Reported measurements

HgCl2 (Pnma, at 589 nm, least principal value) by measurement -> refractive index 1.725
TiO2 (at 1000 nm, probably evaporated film) by measurement -> refractive index 2.3
Se (amorphous, at about 1-5 um) by measurement -> refractive index 2.45
CaZn2(PO4)2(H2O)2 (at 589 nm, parascholzite) by measurement -> refractive index 1.588
PbTe (film) by measurement -> refractive index 5.1
Ba2NaNb5O15 (Cmm2, at 532.1 nm, orthorhombic tungsten bronze, least principal value, 303 K) by measurement -> refractive index 2.2502
SiO2 (at 589 nm, quartz, single representative index of anisotropic mineral) by measurement -> refractive index 1.55
CsTiOAsO4 (at 1320 nm, middle principal value, 298 K) by measurement -> refractive index 1.859
Na2CO3(H2O)7 (Pbca, at 589 nm, middle principal value) by measurement -> refractive index 1.433
KFCa4Si8O20(H2O)8 (at 589 nm, apophyllite, greatest principal value) by measurement -> refractive index 1.536
CsYb(SO4)2(H2O)4 (P21/c, at 665 nm, middle principal value) by measurement -> refractive index 1.544
Tl2Pu(NO3)6 (at 589 nm, least principal value) by measurement -> refractive index 1.716